- K4Ru2OCl10 (tetragonal, for Ru-Cl): bond length (experimental) 2.34 Å
- Sr2Fe0.97V0.03MoO6 (I4/m, powder, double perovskite, Mo-O(1), 2 bonds per octahedron, for Mo-O, 300 K): bond length (experimental) 1.952 Å
- Rb2H2P2O7(H2O)0.5 (acidic O-H, first of two hydrogen bonds, for O-H): bond length (experimental) 0.94 Å
- Mn2P2O7 (average, terminal O, for P-O): bond length (experimental) 1.53 Å
- Ce (hexagonal, for Ce-Ce): bond length (experimental) 3.65 Å
- As2Te3 (C2/m, As2Te3 type, monoclinic, shortest of several As-Te distances, for As-Te): bond length (experimental) 2.68 Å
- Pb4Fe3O8Cl (P4/mmm, hematophanite, Fe(1) square-pyramidal site, shortest, for Fe-O): bond length (experimental) 1.93 Å
- SiI4 (for Si-I): bond length (experimental) 2.46 Å
- YBa2Cu4O8 (Cmmm, Y-124, Ba-O4 bond, two equal, for Ba-O): bond length (experimental) 2.98 Å
- Hg4Cl2O2 (monoclinic, Hg(1,2) sites, for Hg-O): bond length (experimental) 2.03 Å
- BaFCl (P4/nmm, PbFCl type, to the single fifth Cl, for Ba-Cl): bond length (experimental) 3.2 Å
- Co(NH3)6I3 (mean metal-ammonia distance, for Co-N): bond length (experimental) 1.936 Å